Measurements on InAs (with AlSb, AlSb's edge is higher, 300 K) yield a size of the conduction band offset of 1.4 eV. Measurements on ZnTe (amorphous Si on cleaved ZnTe, with Si, ZnTe's edge is higher) yield a size of the conduction band offset of 0.3 eV. By experiment, one obtains for HfO2 (film, MBE film on nitridated Ge, with Ge, HfO2's edge is higher) a size of the conduction band offset of 2.2 eV. Measurements on GaN (with AlN, AlN's edge is higher) yield a size of the conduction band offset of 2.1 eV. Measurements on Al0.3Ga0.7As (with GaAs) yield a size of the conduction band offset of 0.24 eV. Measurements on Ge (n-Ge on p-GaAs heterojunction, with GaAs) yield a size of the conduction band offset of 0.17 eV. Measurements on SiC (R3m, 15R, with SiO2, SiO2's edge is higher) yield a size of the conduction band offset of 3 eV. Measurements on GdScO3 (amorphous, film, with Si, GdScO3's edge is higher) yield a size of the conduction band offset of 2 eV. By experiment, one obtains for Sc2O3 (film, pulsed laser deposited film, with GaN, Sc2O3's edge is higher) a size of the conduction band offset of 2 eV. Measurements on Ga0.47In0.53As (with Al0.48In0.52As, Al0.48In0.52As's edge is higher) yield a size of the conduction band offset of 0.5 eV. By experiment, one obtains for HfO2 (film, SiO2 interlayer between HfO2 and Si; from 3 eV barrier minus Si gap, with Si, HfO2's edge is higher) a size of the conduction band offset of 1.9 eV. Measurements on HfO2 (ALD HfO2, with GaN, HfO2's edge is higher) yield a size of the conduction band offset of 1.7 eV. By experiment, one obtains for ZrO2 (film, about 1.2 nm SiO2 layer at interface, with Si, ZrO2's edge is higher) a size of the conduction band offset of 2 eV. Measurements on Al0.48In0.52As (lattice-matched heterostructure, with Ga0.47In0.53As, Al0.48In0.52As's edge is higher) yield a size of the conduction band offset of 0.5 eV. Measurements on Si (thermally grown non-crystalline SiO2 on crystalline Si, with SiO2, SiO2's edge is higher) yield a size of the conduction band offset of 3.2 eV. By experiment, one obtains for Al0.3Ga0.7As (with GaAs, Al0.3Ga0.7As's edge is higher) a size of the conduction band offset of 0.24 eV.